According to lab measurements, Si (intrinsic Si, neutral-vacancy component, for As) has a diffusion prefactor D0 of 0.066 cm²/s. According to lab measurements, Co0.9478Mn0.0522 (polycrystal, Curie temperature to 1473 K, for Mn) has a diffusion prefactor D0 of 0.5 cm²/s. In the laboratory, RbI (above 610 K, for Kr) shows a diffusion prefactor D0 of 0.0016 cm²/s. In the laboratory, PbSe (polycrystal, 1e+20 carriers per cm³, volume diffusion, hot-pressed, p-type, doped with 0.5 mol% Na2Se, for Ni) shows a diffusion prefactor D0 of 1600 cm²/s. According to lab measurements, Zr (α, N composition range varies with temperature, for N, 1623 to 2023 K) has a diffusion prefactor D0 of 0.3 cm²/s. In the laboratory, MoO3 (for Tc, 753 to 973 K) shows a diffusion prefactor D0 of 2e-06 cm²/s. In the laboratory, Co (for Co, 1043 to 1321 K) shows a diffusion prefactor D0 of 0.5 cm²/s. In the laboratory, Pu (δ, for Pu) shows a diffusion prefactor D0 of 0.0045 cm²/s.